Measurements on Os (hexagonal, 273 K) yield a resistivity of 9.09 μΩ cm. Measurements on Cd (hexagonal, along c, 273 K) yield a resistivity of 7.73 μΩ cm.